| composition | static permittivity, measured |
|---|---|
| BaTi4O9 (ceramic, at microwave frequency, Pechini-route powder) | 35.6 |
| Ba(NO2)2(H2O) (unclamped, in the basal plane) | 7.56 |
| PbZn0.3067Nb0.6133Ti0.08O3 (perovskite, constant stress, poled along pseudocubic [111], along [111]) | 1000 |
| CaNdAlO4 (microwave frequency) | 18 |